compound, source, unit cell
Tl2Mo15Se19 (R-3c), measured, "a = 9.8 Å, c = 58.23 Å"
"SnS2 (P-3m1, 2H)", measured, a = 3.638 Å
Pt2Ge (C22 type), measured, c = 3.55 Å
"SmTiO3 (orthorhombic, Pbnm, 298 K)", measured, "a = 5.454 Å, b = 5.66 Å, c = 7.722 Å"
"Tb2Ti2O7 (cubic pyrochlore, approximate value)", measured, a = 10.1 Å
"Na2Nb3Se6 (powder, KTaS2 type)", measured, "a = 3.476 Å, c = 15.366 Å"
"Si0.233V0.751O0.016 (Pm-3n, A15)", measured, a = 4.726 Å
"CdI2 (P63mc, Cd(OH)Cl type (C27))", measured, "a = 4.24 Å, c = 13.67 Å"
"Ni3Ga2 (γ, NiAs type, Ga content given as 36 at.%)", measured, a = 3.99 Å
"Na0.076Si (Fd-3m, powder, type II clathrate)", measured, a = 14.62 Å
BaWO4 (tetragonal), measured, "a = 5.65 Å, c = 12.725 Å"
"CeOF (Fm-3m, cubic, fluorite-like)", measured, a = 5.703 Å
"Ba(Sc0.5U0.5)O3 (perovskite, (NH4)3FeF6 structure)", measured, a = 8.49 Å
"Y0.75Ca0.25Ba2Cu2.85Ni0.15O7 (ceramic, nominal composition, oxygen content 7-delta)", measured, "a = 3.837 Å, b = 3.881 Å, c = 11.678 Å"
AlSr2Ca3Cu4O11 (tetragonal), measured, "a = 3.839 Å, c = 17.72 Å"
"UO3 (α, orthorhombic)", measured, "a = 3.913 Å, b = 6.936 Å, c = 4.167 Å"
"SnCr3N (Pm-3m, cubic antiperovskite)", measured, a = 3.974 Å
"UInPd (P-62m, Fe2P type)", measured, c = 4.096 Å
"MoO2 (tugarinovite, distorted rutile type)", measured, "a = 5.59 Å, b = 4.82 Å"
"LaCu2 (P6/mmm, powder, AlB2 type)", measured, "a = 4.346 Å, c = 3.807 Å"
SrFeO3 (cubic perovskite), measured, a = 3.85 Å
"Ca3Al7(SiO4)3(PO4)4(OH)3(H2O)16.5 (perhamite, hexagonal)", measured, "a = 7.022 Å, c = 20.182 Å"
CuF2, measured, "a = 4.59 Å, b = 4.54 Å, c = 3.32 Å"
(NH4)2MgH2(PO4)2(H2O)4 (schertelite), measured, "a = 11.47 Å, b = 23.63 Å, c = 8.62 Å"
"Pb3ZnNb2O9 (perovskite, 298 K)", measured, a = 4.04 Å
"Zr0.61Pd0.285O0.105 (Fd-3m, E9_3)", measured, a = 12.47 Å
"ErNiSb (F-43m, half-Heusler, MgAgAs type)", measured, a = 6.247 Å
"Ni2Si (powder, δ)", measured, c = 3.732 Å
PrP5O14 (monoclinic I), measured, "a = 8.78 Å, b = 9.02 Å, c = 13.03 Å"
"BeSO4(H2O)4 (I-4c2, tetragonal H4_3)", measured, "a = 8.02 Å, c = 10.75 Å"
"SiO2 (α, hexagonal, 298 K)", measured, "a = 4.903 Å, c = 5.393 Å"
Zn (hcp), measured, "a = 2.66 Å, c = 4.96 Å"